Values from experiment

Measurements on GdAl2 (Fd-3m, C15, for Gd) yield an effective paramagnetic moment of 7.9 μB.
Measurements on CeRhSi3 (I4mm, BaNiSn3 type, Curie-Weiss fit above about 150 K, for Ce, along c) yield an effective paramagnetic moment of 2.6 μB.
Measurements on HoNi2B2C (for Ho, in the basal plane, 100 to 350 K) yield an effective paramagnetic moment of 11 μB.
By experiment, one obtains for HoAlO3 (powder, Curie-Weiss fit below 350 K, for Ho) an effective paramagnetic moment of 11 μB.
By experiment, one obtains for Dy (for Dy) an effective paramagnetic moment of 11 μB.
Measurements on YbAu (Pm-3m, CsCl type, from linear reciprocal susceptibility above about 60 K; anomalous, matches no Yb configuration, for Yb) yield an effective paramagnetic moment of 0.81 μB.
Measurements on Ba2PrBiO6 (polycrystal, Curie-Weiss fit above 200 K, 1 T, for Pr) yield an effective paramagnetic moment of 3.1 μB.
By experiment, one obtains for GdBa2Cu3O7.08 (orthorhombic, as grown in O2, for Gd) an effective paramagnetic moment of 7.8 μB.
Measurements on Cu4O(SeO3)3 (P21/c, powder, monoclinic, modified Curie-Weiss fit with constant term, 1 kOe, for Cu) yield an effective paramagnetic moment of 1.8 μB.
By experiment, one obtains for GdNi5 (for Gd) an effective paramagnetic moment of 7.9 μB.
Measurements on Dy (hcp, for Dy) yield an effective paramagnetic moment of 11 μB.
By experiment, one obtains for CeOFeAs (for Ce) an effective paramagnetic moment of 2.4 μB.
By experiment, one obtains for DyRhSi (Pnma, TiNiSi type, for Dy) an effective paramagnetic moment of 10 μB.
Measurements on EuS (Fm-3m, rock salt, for Eu) yield an effective paramagnetic moment of 8 μB.
Measurements on Cr0.03Pd0.77Si0.20 (amorphous, dilute 3d impurity, x about 0.03, for Cr) yield an effective paramagnetic moment of 3.6 μB.
Measurements on NpIr2 (Fd-3m, MgCu2 type, for Np) yield an effective paramagnetic moment of 3.1 μB.
Measurements on VBr2 (for V) yield an effective paramagnetic moment of 4.3 μB.
By experiment, one obtains for MnO (Fm-3m, NaCl structure, paramagnetic state, for Mn) an effective paramagnetic moment of 5.5 μB.
Measurements on Na0.33V2O5 (β, per V4+ ion, for V) yield an effective paramagnetic moment of 1.7 μB.
By experiment, one obtains for Gd0.40Er0.60NiAl (average per rare-earth atom) an effective paramagnetic moment of 8.9 μB.
By experiment, one obtains for (NH4)2FeF5(H2O) (for Fe) an effective paramagnetic moment of 5.8 μB.
Measurements on UAsTe (I4/mmm, UGeTe type, for U) yield an effective paramagnetic moment of 3.3 μB.
By experiment, one obtains for MoI3 (approximate, prepared from the elements, for Mo, 298 K) an effective paramagnetic moment of 1.4 μB.
By experiment, one obtains for TbTe (Fm-3m, NaCl type, for Tb) an effective paramagnetic moment of 9.6 μB.